Values from experiment

Researchers measured Cu (fcc) and found that its elastic constant C11 is 170 GPa.

When NaMgF3 (perovskite (orthorhombic), 298 K) is measured, the elastic constant C11 is 126 GPa.

Researchers measured Ag0.9267Mg0.0733 (298 K) and found that its elastic constant C11 is 116 GPa.

Researchers measured V (adiabatic, 293 K) and found that its elastic constant C11 is 228 GPa.

Researchers measured Al70.4Pd21.2Mn8.4 (quasicrystal) and found that its elastic constant C11 is 195 GPa.

Researchers measured Pu (fcc) and found that its elastic constant C11 is 36 GPa.

When Ti0.21V0.79 (Im-3m, bcc, 300 K) is measured, the elastic constant C11 is 197 GPa.

When Cu0.83Zn0.17 (α) is measured, the elastic constant C11 is 150 GPa.

When SiO2 (quartz, adiabatic) is measured, the elastic constant C11 is 85 GPa.

When LiH (adiabatic, 7Li isotope, 298 K) is measured, the elastic constant C11 is 67 GPa.

Researchers measured BaF2 (298 K) and found that its elastic constant C11 is 92 GPa.

When CoO (425 K) is measured, the elastic constant C11 is 277 GPa.

Researchers measured Ca(OH)2 (P-3m1, portlandite) and found that its elastic constant C11 is 99 GPa.

Researchers measured La2CuO4 (along a, 44 K) and found that its elastic constant C11 is 169 GPa.

Researchers measured BaMgF4 (293 K) and found that its elastic constant C11 is 104 GPa.

When AgI (β (hexagonal), constant electric field, 298 K) is measured, the elastic constant C11 is 29 GPa.

Researchers measured Zr (298 K) and found that its elastic constant C11 is 143 GPa.

Researchers measured Li2B4O7 (tetragonal (4mm)) and found that its elastic constant C11 is 135 GPa.

Researchers measured SrCl2 (Fm-3m, fluorite, 300 K) and found that its elastic constant C11 is 68 GPa.

Researchers measured MgO and found that its elastic constant C11 is 310 GPa.

When Y3Fe5O12 (Ia-3d, garnet, 298 K) is measured, the elastic constant C11 is 268 GPa.

Researchers measured Fe (rounded, listed as longitudinal stiffness, 298 K) and found that its elastic constant C11 is 240 GPa.

When SiO2 (amorphous, fused silica, 298 K) is measured, the elastic constant C11 is 78 GPa.

When NaBr (cubic, 298 K) is measured, the elastic constant C11 is 40 GPa.

When Au is measured, the elastic constant C11 is 201 GPa.

Researchers measured S (α) and found that its elastic constant C11 is 14 GPa.

When Mg1.8Fe0.2SiO4 (Fd-3m, ringwoodite, hydrous, about 1 wt% H2O, 298 K) is measured, the elastic constant C11 is 299 GPa.

When SiO2 (α-quartz, constant electric field, 300 K) is measured, the elastic constant C11 is 86 GPa.

Researchers measured Ca (Fm-3m, α (Cu type, fcc)) and found that its elastic constant C11 is 23 GPa.

Researchers measured Ba2NaNb5O15 (orthorhombic 2mm) and found that its elastic constant C11 is 239 GPa.

When Ni (fcc) is measured, the elastic constant C11 is 252 GPa.

Researchers measured SiC (α, 298 K) and found that its elastic constant C11 is 500 GPa.